Experiments find that Zn0.5Mn0.5Ti1.5O4 (spinel) has a unit cell of a = 8.449 Å.
Experiments find that NbMn2 (P63/mmc, C14) has a unit cell of a = 4.87 Å, c = 7.97 Å.